Task: give the experimental result for Ti2S3 (10-layer polytype).
Answer: unit cell a = 3.42 Å

Task: give the experimental result for PuSi2 (I41/amd, ThSi2 type, Si-rich).
Answer: unit cell a = 3.967 Å, c = 13.72 Å